| compound | isomer shift [mm/s], lab-measured |
|---|---|
| NpIr2 (Fd-3m, cubic Laves phase, relative to NpO2, for Np, 1.7 K) | -4.9 |
| CuFeS2 (I-42d, chalcopyrite, relative to metallic iron, for Fe, 80 K) | 0.27 |
| Y2Fe14B (4c site, vs alpha-Fe, for Fe, 298 K) | -0.04 |
| Eu (151Eu, against Eu2O3(Gd) source at 4.2 K, for Eu, 4.2 K) | -8.1 |
| Na3H2IO6 (127I, relative to ZnTe, for I, 20 K) | 1.19 |
| TiFe (Pm-3m, CsCl type, relative to alpha-Fe, for Fe) | -0.14 |
| FeSiO3 (P21/c, powder, clinoferrosilite, M2 site, Fe2+, relative to alpha-Fe, in diamond anvil cell at zero pressure, for Fe, 298 K) | 1.126 |
| Sb2O5 (relative to InSb, for Sb) | 9.9 |
| Eu3O4 (151Eu, Eu3+ site, against Eu2O3, for Eu, 298 K) | 0.6 |
| Mg0.8Fe0.2O (magnesiowüstite, centre shift vs Fe, octahedral Fe2+, for Fe, 298 K) | 1.06 |
| AuGa2 (against 197Au in Pt source, for Au) | 4.45 |
| FeTiO3 (ilmenite, against metallic Fe at room temperature; ilmenite phase in lunar basalt, unheated, for Fe, 84 K) | 1.18 |
| LaCoO3 (vs potassium ferrocyanide; approximate peak position; dilute 57Co-doped source, low-spin Fe(III) peak, for Fe, 298 K) | 0.05 |
| Se (dilute Au impurity in host (197Pt-doped), relative to Au metal, for Au, 4.2 K) | 1.8 |
| AuSn2 (relative to Au in Pt (197Au, 77 keV), for Au) | 2.74 |
| XeF4 (solid, vs xenon clathrate at 4.2 K, for Xe, 4.2 K) | 0.4 |
| Cu2NiSnS4 (relative to BaSnO3 source, for Sn) | 1.56 |
| V2O3.06 (polycrystal, relative to iron metal, 57Fe-doped sample, for Fe, 77 K) | 0.78 |
| ZnFe2O4 (Fd-3m, ceramic, franklinite (spinel), relative to alpha-Fe; precipitates in sintered ZnO, 7% Fe, for Fe, 298 K) | 0.41 |
| SnZn2O4 (Fd-3m, inverse spinel, against SnO2, approximate, for Sn) | 0.1 |
| CuInTe2 (against ZnTe source, for Te) | -0.01 |
| Fe3O4 (against bcc Fe; A site, Fe(III), for Fe, 298 K) | 0.26 |
| FePO4 (P3121, α, relative to α-iron at 295 K, for Fe, 300 K) | 0.3 |
| La0.5Sr0.5FeO3 (perovskite, relative to Fe foil, high-spin Fe3+ site, for Fe, 4.2 K) | 0.44 |
| FeNb0.4W0.6O4 (Fe2+ doublet, relative to Rh matrix, for Fe, 300 K) | 0.96 |
| FeS (relative to stainless steel, octahedral Fe2+, includes second-order Doppler shift, for Fe) | 0.9 |
| K3FeO4 (relative to alpha-Fe, for Fe) | -0.55 |
| Fe9O3(Si6O17)(OH)5 (P21/c, deerite, vs alpha-Fe; Fe2+-Fe3+ electron exchange doublet; natural sample, minor Mg, Al, for Fe, 335 K) | 0.72 |
| EuI3 (against Eu2O3, for Eu, 298 K) | -0.06 |
| Mg0.676Fe0.521Al1.773Ti0.018O4 (Fd-3m, spinel, vs room-temperature alpha-iron; Fe2+, fitted as distribution over sites, for Fe, 80 K) | 1.11 |
| BaCo0.2Zn0.2Ti0.4Fe11.2O19 (P63/mmc, polycrystal, M-type hexaferrite (magnetoplumbite), 4f2 site, alpha-Fe calibration, for Fe, 298 K) | 0.39 |
| Mn3O4 (distorted spinel, against BaSnO3; 1-2% Sn dopant on octahedral site, for Sn, 298 K) | 0.27 |